Experimental results

## Ge (Ag2- level, for Ag)
Lab-measured results
defect level below the conduction band: 90 meV

## SiC (P63mc, film, 4H, donor, hexagonal site, N concentration 3e15 cm-3, for N)
Lab-measured results
defect level below the conduction band: 59 meV

## Si (substitutional donor, +/0, for Bi)
Lab-measured results
defect level below the conduction band: 70.6 meV

## Si (donor, +/0, substitutional, for P)
Lab-measured results
defect level below the conduction band: 45.3 meV

## SiC (P63mc, 4H, donor, cubic C site, for N)
Lab-measured results
defect level below the conduction band: 126 meV

## SiC (P63mc, 4H, donor, hexagonal site, N_D 1.5e17 cm-3, for N)
Lab-measured results
defect level below the conduction band: 51 meV

## Si (donor, for As)
Lab-measured results
defect level below the conduction band: 53.7 meV

## SiC (4H, donor, hexagonal site, for N)
Lab-measured results
defect level below the conduction band: 61 meV

## ZnO (donor, interstitial, for H)
Lab-measured results
defect level below the conduction band: 30 meV

## SiC (P63mc, 4H, donor, hexagonal site, Nd = 1.9e17 cm-3, for N)
Lab-measured results
defect level below the conduction band: 41 meV

## Ge (shallow single donor, for O-Li complex, 6 K)
Lab-measured results
defect level below the conduction band: 10.47 meV

## GaN (shallow donor, from 4/3 of measured 1s-2s separation, for Si, 15 K)
Lab-measured results
defect level below the conduction band: 28.8 meV